For SrCsFe₄As₄, the band gap is zero.

For SmFe₄P₁₂, the band gap is zero.